| compound | unit cell, experimental |
|---|---|
| Fe11Si5 (cubic) | a = 5.62 Å |
| SiO2 (powder, quartz, 297.95 K) | a = 4.912 Å, c = 5.404 Å |
| Sr2La3F(SiO4)3 (P63/m, apatite) | a = 9.738 Å, c = 7.231 Å |
| Fe0.4SnMo6S8 | c = 11.3 Å |
| Al2(UO2)3(PO4)2(OH)6(H2O)10 (phuralumite, monoclinic) | a = 13.836 Å |
| LaNi5 (powder, minority phase in La-Mg-Ni alloy) | a = 5.035 Å |
| CuDy3SnS7 (hexagonal) | c = 6.169 Å |
| Cu2GeTe3 (cubic) | a = 5.95 Å |
| Cs6Ni5F16 | a = 6.184 Å, b = 14.555 Å, c = 21.451 Å |
| Ba3Nd(PO4)3 (I-43d, powder, eulytite) | a = 10.492 Å |
| SrGa2Ge2O8 (paracelsian type) | a = 9.206 Å, b = 9.66 Å, c = 8.583 Å |
| Nb3Au0.7Pt0.3 (Pm-3n, A15) | a = 5.196 Å |